Pr2Ni7 by measurement -> magnetic order ferromagnetic
Bi0.8Ba0.2Fe0.8Ti0.2O3 (perovskite, collinear G-type) by measurement -> magnetic order antiferromagnetic
Rb0.89Fe1.58Se2 by measurement -> magnetic order antiferromagnetic
YFe2O4 (powder, oxygen-deficient, weak parasitic moment) by measurement -> magnetic order antiferromagnetic
MnGa2O4 (Fd-3m, spinel, along [111]) by measurement -> magnetic order antiferromagnetic
Y6Fe23 by measurement -> magnetic order ferromagnetic
MnF2 (tetragonal, low temperature) by measurement -> magnetic order antiferromagnetic
ErAl (weak field, metamagnetic, non-collinear) by measurement -> magnetic order antiferromagnetic
Rb0.8Fe1.6Se2 (245 type, ordered Fe vacancies (ThCr2Si2-type fundamental cell)) by measurement -> magnetic order antiferromagnetic
Y3Fe4.976Ru0.024O12 (garnet) by measurement -> magnetic order ferrimagnetic
Pr0.6Ca0.4MnO3 by measurement -> magnetic order antiferromagnetic
CeCu2Si2 by measurement -> magnetic order antiferromagnetic
UIrGe by measurement -> magnetic order antiferromagnetic
Fe2O3 (R-3c, hematite, below Morin temperature near 260 K) by measurement -> magnetic order antiferromagnetic
Mn3Ge (P63/mmc, hexagonal, noncollinear) by measurement -> magnetic order antiferromagnetic
Tb (P63/mmc, hcp, below a narrow helical phase) by measurement -> magnetic order ferromagnetic
Cr (bcc, 20 K) by measurement -> magnetic order antiferromagnetic
CoO by measurement -> magnetic order antiferromagnetic
Ga0.926Mn0.074As (F-43m, film, 2.6e+20 carriers per cm³, zincblende, p-type) by measurement -> magnetic order ferromagnetic
MnCoSi (Pnma, TiNiSi type, zero field; metamagnetic) by measurement -> magnetic order antiferromagnetic
CuCl0.33Br0.67LaNb2O7 (P4/mmm, collinear) by measurement -> magnetic order antiferromagnetic
Fe85Zr7B8 (amorphous, melt-spun ribbon, ferromagnetic at room temperature, 298 K) by measurement -> magnetic order ferromagnetic
Sm2Mo2O7 (Fd-3m, pyrochlore) by measurement -> magnetic order ferromagnetic
Ni(OH)2 (unstrained) by measurement -> magnetic order antiferromagnetic
SrVO2H by measurement -> magnetic order antiferromagnetic
Mn2Au by measurement -> magnetic order antiferromagnetic
Fe0.65Ni0.35 (fcc, Invar, Fe-36%Ni) by measurement -> magnetic order ferromagnetic
Y3Fe5O12 (cubic) by measurement -> magnetic order ferrimagnetic
CuFeO2 (R-3m, delafossite, collinear four-sublattice up-up-down-down ground state below 11 K, zero field) by measurement -> magnetic order antiferromagnetic
DyVO3 (distorted perovskite, C-type V order, weak ferromagnetic component) by measurement -> magnetic order antiferromagnetic
CrF3 (rhombohedral VF3 type) by measurement -> magnetic order antiferromagnetic
SmRhPb (P-62m, ZrNiAl type) by measurement -> magnetic order antiferromagnetic